Reported measurements

LiNa3(MoO4)2(H2O)6 (sign undetermined) | measured | piezoelectric coefficient d22 2.5 pC/N
LiNbO3 (from extensional vibration mode, 298 K) | measured | piezoelectric coefficient d22 21 pC/N
PbMg0.2233Nb0.4467Ti0.33O3 (rhombohedral, single domain state) | measured | piezoelectric coefficient d22 1340 pC/N
LiNbO3 (R3c) | measured | piezoelectric coefficient d22 20 pC/N
LiTaO3 | measured | piezoelectric coefficient d22 7 pC/N
Li2SO4(H2O) (Y-cut, thickness mode) | measured | piezoelectric coefficient d22 16 pC/N